As measured, Mg2NiH4 (powder, high-temperature cubic, resistivity and reflection) is found to have a band gap of 1.7 eV.
As measured, La4CaTi5O17 ((110) layered perovskite) is found to have a band gap of 3.8 eV.
As measured, ZnSe is found to have a band gap of 2.7 eV.
As measured, ZnSe (F-43m, sphalerite, direct, 298 K) is found to have a band gap of 2.7 eV.
KCl was studied experimentally, and its band gap equals 8.2 eV.
CuInSSe (film, chalcopyrite, spray-pyrolysed) was studied experimentally, and its band gap equals 1.2 eV.
As measured, ZnTe (zincblende) is found to have a band gap of 2.3 eV.
Al0.48In0.52As (film, lattice-matched to InP, photoluminescence peak) was studied experimentally, and its band gap equals 1.5 eV.
As measured, ZnO is found to have a band gap of 3.4 eV.
As measured, Hg3(NCN)2Cl2 (Pca21, direct, approximate) is found to have a band gap of 3.1 eV.
Ga2O3 (film, β, undoped) was studied experimentally, and its band gap equals 4.9 eV.
CdSe (P63mc, wurtzite, direct) was studied experimentally, and its band gap equals 1.8 eV.